Values from experiment

Researchers measured Ca2Mg5Si8O22(OH)2 (at 589 nm, tremolite, mean of the principal indices) and found that its refractive index is 1.6.
Researchers measured LiNbO3 (R3c, at 600 nm, multidomain, along c) and found that its refractive index is 2.2.
Researchers measured ZrO2 and found that its refractive index is 2.2.
Researchers measured Ca2SiB5O9(OH)5 (at 589 nm, howlite, middle principal value) and found that its refractive index is 1.6.
When LiNbO3 (at 1300 nm, trigonal, congruent melt, along c) is measured, the refractive index is 2.1.
When CaMn(CO3)2 (at 589 nm, along c) is measured, the refractive index is 1.5.
Researchers measured Ir (at 443 nm) and found that its refractive index is 1.8.
When NaCl (Fm-3m, at 78000 nm, rock salt) is measured, the refractive index is 3.2.
Researchers measured NaB5O8(H2O)5 (at 589 nm, sborgite, least principal value) and found that its refractive index is 1.4.
When SiC (at 467 nm, β) is measured, the refractive index is 2.7.
Researchers measured Ca0.585Sr0.415SiO3 (at 589 nm, 50 wt% SrSiO3, least principal value) and found that its refractive index is 1.6.
When BeAlSiO4(OH) (P21/c, at 589 nm, euclase, least principal value) is measured, the refractive index is 1.7.
Researchers measured K2CrO4 (at 589 nm, middle principal value) and found that its refractive index is 1.7.
Researchers measured TeO2 (at 633 nm, tetragonal 422, along c) and found that its refractive index is 2.4.
Researchers measured Zn3(AsO4)2(H2O)8 (at 589 nm, koettigite, middle principal value) and found that its refractive index is 1.6.
Researchers measured Na2Si2O5 (at 589 nm, greatest principal value) and found that its refractive index is 1.5.
When NaAlSiO4 (at 589 nm, carnegieite, triclinic, least principal value) is measured, the refractive index is 1.5.
Researchers measured H2O (at 535 nm, ice, along c, 269 K) and found that its refractive index is 1.3.
When CsCl (Pm-3m, at 589 nm, CsCl structure, 298 K) is measured, the refractive index is 1.6.
When Al2F2SiO4 (at 589 nm, middle principal value) is measured, the refractive index is 1.6.
Researchers measured BaF2 (at 589 nm, 9-coordinated Ba, mean over crystal directions if anisotropic) and found that its refractive index is 1.5.
Researchers measured C (diamond, infrared window material) and found that its refractive index is 2.4.
When Sr0.75Ba0.25Nb2O6 (at 633 nm, 4mm, in the basal plane) is measured, the refractive index is 2.3.
Researchers measured Ag (at 58.4 nm) and found that its refractive index is 0.92.
Researchers measured Al2O3 (sapphire, infrared window data) and found that its refractive index is 1.7.
Researchers measured LiNbO3 (at 4000 nm, along c, 298 K) and found that its refractive index is 2.1.
Researchers measured ZnSiF6(H2O)6 (at 589 nm, middle principal value) and found that its refractive index is 1.4.
When SiC (6H) is measured, the refractive index is 2.7.
Researchers measured AlAs (at 3500 nm) and found that its refractive index is 2.9.
When SiO2 (amorphous, at 499654 nm, fused silica, at 600 GHz) is measured, the refractive index is 2.
Researchers measured LiLuF4 (I41/a, at 632.8 nm, scheelite, in the basal plane, 300 K) and found that its refractive index is 1.5.
Researchers measured KPb2Br5 (P21/c, at 630 nm, monoclinic, middle principal value) and found that its refractive index is 2.2.